Values from experiment

Measurements on ZrI4 (sublimes at 428 C) yield a melting point of 499 °C.

Measurements on Pm yield a melting point of 1028 °C.